When TiO2 (P42/mnm, rutile, indirect edge, E parallel and perpendicular to c, optical absorption edge, 80 K) is measured, the optical gap is 3.1 eV.
When ZnO (film, zincite, direct, n-type, electrodeposited, optical transmission, 298 K) is measured, the optical gap is 3.4 eV.
When Bi2InNbO7 (powder, diffuse reflectance) is measured, the optical gap is 2.7 eV.
When CuGaSe2 (film, Cu-poor, vacuum evaporated) is measured, the optical gap is 1.7 eV.
Researchers measured SnO2 (approximate one-photon absorption edge) and found that its optical gap is 3.4 eV.
Researchers measured GeSe (orthorhombic) and found that its optical gap is 1.2 eV.
When CuSbS2 is measured, the optical gap is 1.4 eV.
Researchers measured CsCuCl3 (P6122, film, hexagonal, direct, UV-Vis Tauc plot, 298 K) and found that its optical gap is 2.2 eV.
Researchers measured As2SeTe2 (amorphous, film) and found that its optical gap is 1.1 eV.
When MoO3 (amorphous, film, direct Tauc plot, as-deposited, oxygen-deficient, sputtered, transmittance) is measured, the optical gap is 3.1 eV.
Researchers measured CuIn0.87Al0.13Se2 (film) and found that its optical gap is 1.1 eV.
When Si (amorphous, film, hydrogenated a-Si:H, approximate, Tauc plot) is measured, the optical gap is 1.7 eV.
When NiO (approximate onset of strong absorption edge, optical absorption) is measured, the optical gap is 4.0 eV.
When CdAs2 (tetragonal, E perpendicular to c, n-type, optical absorption, in the basal plane, 297 K) is measured, the optical gap is 1.0 eV.
When In2O3 (film, direct allowed, 50 nm thick, annealed at 200 C, Tauc plot) is measured, the optical gap is 3.7 eV.
When SbTeI (light polarised E parallel to c, along c) is measured, the optical gap is 1.2 eV.